| formula | elastic constant C13 [GPa], experimental |
|---|---|
| Co (P63/mmc, hcp, 298 K) | 103 |
| Re (298 K) | 206 |
| MgSiO3 (protoenstatite, 298 K) | 59 |
| Be3Al2Si6O18 (P6/mcc, beryl, 298 K) | 114 |
| CaMg(SiO3)2 (monoclinic, unique axis along z) | 84 |
| TeO2 (tetragonal, 298 K) | 22 |
| CdS (hexagonal, class 6mm) | 51 |
| CdS (greenockite) | 48 |
| Mn2SiO4 (olivine, 298 K) | 95 |
| KAlSi3O8 (microcline, treated as monoclinic, 298 K) | 27 |
| Be3Al2Si6O18 (P6/mcc, beryl, 298 K) | 118 |
| GaN (P63mc, wurtzite, 300 K) | 114 |
| SiO2 (α-quartz, constant electric field, adiabatic, 300 K) | 12 |
| BaMgF4 (293 K) | 64 |
| Hf (hexagonal, adiabatic, 298 K) | 66 |
| NaFe3B3Al6Si6O27(OH)3F (schorl) | 53 |